{"formula": "Na0.56Ca0.44Al1.44Si2.56O8 (plagioclase, 300 K)", "source": "measured", "volume thermal expansion coefficient [10⁻⁶/K]": 10.6}
{"formula": "FeF2 (P42/mnm, rutile, 298 K)", "source": "measured", "volume thermal expansion coefficient [10⁻⁶/K]": 33.1}
{"formula": "KCl (100 K)", "source": "measured", "volume thermal expansion coefficient [10⁻⁶/K]": 76}
{"formula": "Eu (Im-3m, bcc, 297 K)", "source": "measured", "volume thermal expansion coefficient [10⁻⁶/K]": 105}
{"formula": "CsPbCl3 (Pm-3m, cubic perovskite, 323 K)", "source": "measured", "volume thermal expansion coefficient [10⁻⁶/K]": 90}
{"formula": "Cs0.9K0.1Cl (Pm-3m, powder, CsCl type, above room temperature)", "source": "measured", "volume thermal expansion coefficient [10⁻⁶/K]": 120}
{"formula": "Y (P63/mmc, α, hcp)", "source": "measured", "volume thermal expansion coefficient [10⁻⁶/K]": 31.7}
{"formula": "Be (293 K)", "source": "measured", "volume thermal expansion coefficient [10⁻⁶/K]": 33.6}
{"formula": "PI3 (78 to 194 K)", "source": "measured", "volume thermal expansion coefficient [10⁻⁶/K]": 160}
{"formula": "BaTiO3 (cubic perovskite, above 393 K, 1000 K)", "source": "measured", "volume thermal expansion coefficient [10⁻⁶/K]": 44}
{"formula": "H2O (ice I, 193 to 213 K)", "source": "measured", "volume thermal expansion coefficient [10⁻⁶/K]": 115}
{"formula": "Mg2SiO4 (wadsleyite (β), 300 K)", "source": "measured", "volume thermal expansion coefficient [10⁻⁶/K]": 20.9}
{"formula": "Sn (I41/amd, β (white tin, tetragonal), 373 K)", "source": "measured", "volume thermal expansion coefficient [10⁻⁶/K]": 71.4}
{"formula": "Al2SiO5 (andalusite, 673 K)", "source": "measured", "volume thermal expansion coefficient [10⁻⁶/K]": 29}
{"formula": "KAl2AlSi3O10(OH)2 (muscovite)", "source": "measured", "volume thermal expansion coefficient [10⁻⁶/K]": 27.693}
{"formula": "Zn2SiO4 (R-3, willemite, 100 K)", "source": "measured", "volume thermal expansion coefficient [10⁻⁶/K]": -4.8}
{"formula": "Ca3Al2(SiO4)3 (Ia-3d, grossular garnet, 600 K)", "source": "measured", "volume thermal expansion coefficient [10⁻⁶/K]": 26.1}
{"formula": "CaGeO3 (perovskite, 295 to 520 K)", "source": "measured", "volume thermal expansion coefficient [10⁻⁶/K]": 31.1}
{"formula": "CaCO3 (calcite, 293 to 673 K)", "source": "measured", "volume thermal expansion coefficient [10⁻⁶/K]": 20.1}
{"formula": "K (319.8 K)", "source": "measured", "volume thermal expansion coefficient [10⁻⁶/K]": 249.2}
{"formula": "Lu2O3 (Ia-3, Mn2O3 type, 293 K)", "source": "measured", "volume thermal expansion coefficient [10⁻⁶/K]": 17.6}
{"formula": "RbH2PO4 (KDP type, mean over the temperature range investigated)", "source": "measured", "volume thermal expansion coefficient [10⁻⁶/K]": 107.6}
{"formula": "Al4.48Si1.52O9.76 (Pbam, mullite, 573 to 1173 K)", "source": "measured", "volume thermal expansion coefficient [10⁻⁶/K]": 16.7}
{"formula": "Ti (100 K)", "source": "measured", "volume thermal expansion coefficient [10⁻⁶/K]": 13.3}